formula, source, unit cell
"Pd5Sb2 (stibiopalladinite, hexagonal)", measured, "a = 7.6 Å, c = 28.11 Å"
"NaAlSi2O6(H2O) (analcite, cubic)", measured, a = 13.68 Å
Cu8SiS6 (orthorhombic), measured, a = 7 Å
"Fe2O3 (γ, spinel type)", measured, a = 8.32 Å
"NaMnO2 (α, O'3)", measured, "a = 5.63 Å, b = 2.86 Å, c = 5.77 Å"
"Li4SiO4 (ceramic, biphasic sample with nominal 50 mol% Li2TiO3)", measured, "a = 11.54 Å, b = 6.11 Å, c = 16.74 Å"
SrCrF4 (I-4c2), measured, "a = 5.67 Å, c = 10.92 Å"
"Ge (Fd-3m, diamond structure, normal conditions)", measured, a = 5.66 Å
"GdNi2Ge2 (I4/mmm, CeAl2Ga2 type)", measured, "a = 4.06 Å, c = 9.78 Å"
Li0.5Al2.5O4 (spinel), measured, a = 7.9 Å
Ca4OCl6 (P63mc), measured, "a = 9.07 Å, c = 6.86 Å"
"BaMg2Si2 (I4/mmm, ThCr2Si2 type)", measured, "a = 4.65 Å, c = 11.09 Å"
"NaSb(OH)6 (P42/n, mopungite)", measured, "a = 7.99 Å, c = 7.86 Å"
"YSe (Fm-3m, rock-salt)", measured, a = 5.71 Å
ThRu3Si2 (hexagonal LaRu3Si2 type), measured, "a = 5.61 Å, c = 7.2 Å"
"Sr3Er(PO4)3 (I-43d, powder, eulytite)", measured, a = 10.1 Å
"C60 (fcc, above 249 K)", measured, a = 14.17 Å
Ti2Ga (hexagonal), measured, "a = 4.51 Å, c = 5.5 Å"
"CuCl (F-43m, sphalerite)", measured, a = 5.4 Å
"GeS2 (α, monoclinic)", measured, "a = 11.45 Å, b = 16.09 Å, c = 6.71 Å"
UOS (tetragonal), measured, c = 6.7 Å
"Pr3Rh4Sn13 (Pm-3n, powder, Pr3Rh4Sn13 type, primitive cubic)", measured, a = 9.69 Å
"YFe10.2V1.8 (I4/mmm, ThMn12 type)", measured, "a = 8.49 Å, c = 4.77 Å"
"Zn0.9849Hg0.0151 (P63/mmc, hcp (A3))", measured, "a = 2.67 Å, c = 4.97 Å"
HgGa2Te4 (tetragonal defect chalcopyrite type), measured, c = 12.04 Å
"Fe2.72Si0.28O4 (Fd-3m, spinel)", measured, a = 8.37 Å
"Zr7Ni10 (Ni-rich off-stoichiometric, unannealed alloy)", measured, "a = 12.36 Å, b = 9.16 Å, c = 9.19 Å"
"La0.6Sr0.4Fe0.15Mn0.85O3 (R-3c, powder, rhombohedral perovskite)", measured, "a = 5.49 Å, c = 13.37 Å"
"Ca3Al7.7Si3P4O23.5(OH)12.1F2(H2O)8 (krásnoite, trigonal)", measured, "a = 7 Å, c = 20.2 Å"
"Bi0.95Eu0.05FeO3 (R3c, film, rhombohedral perovskite, nominal composition, coexisting with P4mm phase)", measured, "a = 5.58 Å, c = 13.65 Å"
"Nd2Fe8.5Al8.5 (R-3m, Th2Zn17 type)", measured, "a = 8.89 Å, c = 12.9 Å"
Li2Cs2B2P4O15 (triclinic), measured, "a = 7.09 Å, b = 7.79 Å, c = 13.97 Å"